Band gap
- NdSF: 2.6 eV
- NaF: 11.5 eV